Laboratory data

Task: give the experimental result for SiC (P63mc, 4H, heavily nitrogen-doped substrate, along c, 298 K).
Answer: thermal conductivity 3.3 W/(cm K)

Q: What thermal conductivity has been measured for W (purity at least 99.9%, 3 K)?
A: 42.6 W/(cm K).

Q: What thermal conductivity has been measured for Mg (purity at least 99.9%, 600 K)?
A: 1.49 W/(cm K).

Q: What thermal conductivity has been measured for W (high-purity specimen, 2000 K)?
A: 0.98 W/(cm K).

Task: give the experimental result for Al (high purity, corrected for impurity scattering and thermal expansion, 300 K).
Answer: thermal conductivity 2.364 W/(cm K)

Task: give the experimental result for Sn (100 K).
Answer: thermal conductivity 0.853 W/(cm K)

Q: What thermal conductivity has been measured for Pt (700 K)?
A: 0.723 W/(cm K).

Q: What thermal conductivity has been measured for Cr (purity at least 99.9%, 80 K)?
A: 1.82 W/(cm K).

Q: What thermal conductivity has been measured for Cu (high-purity, 300 K)?
A: 4.01 W/(cm K).

Task: give the experimental result for Y2O3 (Nd-doped, 2.7e20 Nd per cm3, 302 K).
Answer: thermal conductivity 0.135 W/(cm K)

Q: What thermal conductivity has been measured for Ta (bcc (α))?
A: 0.54 W/(cm K).

Task: give the experimental result for MgAl2O4 (Fd-3m, polycrystal, spinel, slip-cast, porosity 7.65%, 1473.2 K).
Answer: thermal conductivity 0.0502 W/(cm K)

Task: give the experimental result for Ta.
Answer: thermal conductivity 0.6 W/(cm K)

Q: What thermal conductivity has been measured for Ta (at least 99.9% pure, 6 K)?
A: 0.681 W/(cm K).

Task: give the experimental result for MgAl7O11.5 (spinel, 80.49 K).
Answer: thermal conductivity 0.585 W/(cm K)

Q: What thermal conductivity has been measured for Zn (P63/mmc, polycrystal, hcp, 295 K)?
A: 1.2 W/(cm K).

Task: give the experimental result for Ti (at least 99.9% pure, 10 K).
Answer: thermal conductivity 0.144 W/(cm K)

Q: What thermal conductivity has been measured for Cr (1200 K)?
A: 0.624 W/(cm K).

Q: What thermal conductivity has been measured for Sn (100 K)?
A: 0.85 W/(cm K).

Q: What thermal conductivity has been measured for S (amorphous, 83.2 K)?
A: 0.00162 W/(cm K).

Q: What thermal conductivity has been measured for Nb (1400 K)?
A: 0.665 W/(cm K).

Q: What thermal conductivity has been measured for BaF2 (260 K)?
A: 0.134 W/(cm K).

Q: What thermal conductivity has been measured for Cu (at least 99.9% pure, 10 K)?
A: 196 W/(cm K).

Task: give the experimental result for Nb (293 K).
Answer: thermal conductivity 0.553 W/(cm K)

Task: give the experimental result for Al (99.996+% pure, 300 K).
Answer: thermal conductivity 2.37 W/(cm K)

Q: What thermal conductivity has been measured for SrZrO3 (ceramic, 88% dense, 298.2 K)?
A: 0.0226 W/(cm K).

Q: What thermal conductivity has been measured for AlB12 (polycrystal, β, 300 K)?
A: 0.2 W/(cm K).

Q: What thermal conductivity has been measured for C (Fd-3m, diamond, type I, typical value, 293 K)?
A: 9 W/(cm K).

Q: What thermal conductivity has been measured for GaAs?
A: 0.44 W/(cm K).

Q: What thermal conductivity has been measured for V (500 K)?
A: 0.313 W/(cm K).

Q: What thermal conductivity has been measured for Ga0.5In0.5Sb (polycrystal, 300 K)?
A: 0.053 W/(cm K).

Q: What thermal conductivity has been measured for Y3Al5O12 (Ia-3d, garnet, doped with 1 at% Nd, 200 K)?
A: 0.21 W/(cm K).